Reported measurements

[experimental] SrF2 (Fm-3m, fluorite, for F): Frenkel pair formation energy = 2.7 eV
[experimental] ZnO (singly charged interstitial and vacancy, for Zn): Frenkel pair formation energy = 4.42 eV
[experimental] CdTe (for Cd): Frenkel pair formation energy = 1.4 eV
[experimental] AgCl: Frenkel pair formation energy = 1.4 eV
[experimental] Li2O (for Li): Frenkel pair formation energy = 2.5 eV
[experimental] Cu (electron irradiated, for Cu): Frenkel pair formation energy = 4.2 eV
[experimental] Cu (electron-irradiated, from Stage I recovery and resistivity per pair, for Cu): Frenkel pair formation energy = 4 eV
[experimental] AgI (hexagonal, for Ag): Frenkel pair formation energy = 0.6 eV
[experimental] CaF2 (for F): Frenkel pair formation energy = 2.81 eV
[experimental] Cr2O3 (derived from defect equilibrium constants of doped samples via a defect model, for Cr): Frenkel pair formation energy = 4.58 eV
[experimental] UO2 (for O): Frenkel pair formation energy = 3.4 eV
[experimental] BaF2 (Fm-3m, fluorite, anion Frenkel pair, well below Tc, for F): Frenkel pair formation energy = 1.8 eV